Experimental results

## Al2(CrO4)2Cr2O7(H2O)4 (α)
Experimental results
monoclinic angle β: 90 °

## MoO3(H2O) (yellow monoclinic)
Experimental results
monoclinic angle β: 91 °

## LiPO3
Experimental results
monoclinic angle β: 98.99 °

## CrAlF5 (monoclinic, 298 K)
Experimental results
monoclinic angle β: 123.7 °